Laboratory data

compound & method & refractive index \\
\hline
NaH2PO4H2O (Pnma, at 589 nm, orthorhombic, least principal value) & experiment & 1.5 \\
Cs2S2O6 (P6322, at 589 nm, hexagonal K1_2, in the basal plane) & experiment & 1.5 \\
TiO2 (film, typical value across the near-infrared) & experiment & 2.2 \\
Y3Al5O12 (at 1064 nm, Nd-doped) & experiment & 1.8 \\